Measured properties

Au2Pb was studied experimentally, and its superconducting temperature equals 1.2 K.

As measured, YBa2Cu3O7 (ceramic, onset, sample 1, oxygen content not determined) is found to have a superconducting temperature of 92 K.

NbReSi (oI36 (FeTiSi type)) was studied experimentally, and its superconducting temperature equals 5.1 K.

As measured, Al (film) is found to have a superconducting temperature of 2.3 K.

As measured, AuAl2 is found to have a superconducting temperature of 0.16 K.

As measured, URu2Si2 (tetragonal) is found to have a superconducting temperature of 1.5 K.

As measured, YRh4B4 is found to have a superconducting temperature of 10 K.

Bi2Sr2Ca3Cu4O12 was studied experimentally, and its superconducting temperature equals 90 K.

LiFeAs (111, approximate, undoped) was studied experimentally, and its superconducting temperature equals 18 K.

SmBa2Cu3O7 (orthorhombic YBa2Cu3O7 type, resistive midpoint, oxygen content 7-y) was studied experimentally, and its superconducting temperature equals 94 K.

As measured, Ti0.50V0.50 is found to have a superconducting temperature of 7.4 K.

YBa2Cu3O6.41 (transition width 7 K, oxygen content from neutron diffraction) was studied experimentally, and its superconducting temperature equals 39 K.

As measured, Sn0.95In0.05 (mean free path 37.5 nm) is found to have a superconducting temperature of 3.7 K.

AgLa (Pm-3m, B2 (CsCl type)) was studied experimentally, and its superconducting temperature equals 0.94 K.

As measured, LiTi2O4 (Fd-3m, spinel, onset) is found to have a superconducting temperature of 14 K.

Bi2Sr2CaCu2O8 (Bi-2212, highest value for this oxide) was studied experimentally, and its superconducting temperature equals 95 K.

As measured, EuFeAsO0.85F0.15 (P4/nmm, ZrCuSiAs type) is found to have a superconducting temperature of 11 K.

Al (Fm-3m, α, A1) was studied experimentally, and its superconducting temperature equals 1.2 K.

YBa2Cu4O8 (Y124, approximate value) was studied experimentally, and its superconducting temperature equals 81 K.

ThFeAsN (ZrCuSiAs type) was studied experimentally, and its superconducting temperature equals 30 K.

CaRh2 (Laves phase) was studied experimentally, and its superconducting temperature equals 6.4 K.

Nd1.4Ce0.2Sr0.4CuO4 (T*-phase, resistive onset, annealed in 80 bar oxygen, oxygen content nominal) was studied experimentally, and its superconducting temperature equals 31 K.

As measured, LaO0.84F0.16FeAs (x approximately 0.16) is found to have a superconducting temperature of 26 K.

As measured, V3Ge (Pm-3n, A15) is found to have a superconducting temperature of 7 K.

As measured, YBa2Cu3O6.95 (ceramic, approximate, transition width 2-5 K) is found to have a superconducting temperature of 93 K.

YBa2Cu3O7 (film, pulsed laser deposited, approximate) was studied experimentally, and its superconducting temperature equals 88 K.

As measured, In3Sn (approximate value) is found to have a superconducting temperature of 5.5 K.

As measured, La1.85Ba0.15CuO4 (midpoint, approximate) is found to have a superconducting temperature of 30 K.

Pd0.9Rh0.1H (hydrogen content nominal) was studied experimentally, and its superconducting temperature equals 4 K.

As measured, (Mo0.8Ru0.2)80P20 (amorphous) is found to have a superconducting temperature of 7.3 K.

As measured, SeTh is found to have a superconducting temperature of 1.7 K.

Zr55Be35Nb10 (amorphous) was studied experimentally, and its superconducting temperature equals 3.2 K.